[experimental] Fe3Si (Fm-3m, D03, A and C sites, for Fe): ordered moment = 1.2 μB
[experimental] YBa2Cu2.92Fe0.08O6.2 (saturation, M2 site (Cu2 planes), site average with Fe, for Cu): ordered moment = 0.55 μB
[experimental] K2ReCl6 (for Re): ordered moment = 2.6 μB
[experimental] HoCo2Si2 (for Ho): ordered moment = 10 μB
[experimental] YFe10V2 (I4/mmm, ThMn12 type, 8f site, for Fe, 298 K): ordered moment = 1.2 μB
[experimental] La0.6Sr0.4FeO3 (R-3c, powder, rhombohedral perovskite, CO/CO2-reduced, about 7-10% oxygen vacancies, for Fe, 290 K): ordered moment = 3.8 μB
[experimental] Y2Fe14B (average over Fe sites, for Fe, 4.2 K): ordered moment = 2.3 μB
[experimental] Yb2O3 (Ia-3, site I, for Yb, 1.25 K): ordered moment = 1.1 μB
[experimental] Ba2CoWO6 (perovskite, for Co): ordered moment = 2 μB
[experimental] FePd3 (Pm-3m, powder, AuCu3 type, about 12% Pd on Fe sites, for Fe, 296 K): ordered moment = 2.3 μB
[experimental] PrPt2 (Fd-3m, powder, MgCu2 type, low-temperature saturation value, for Pr): ordered moment = 0.9 μB
[experimental] Nd3Co3Ni10B2 (2e site, for Nd, 1.5 K): ordered moment = 2.2 μB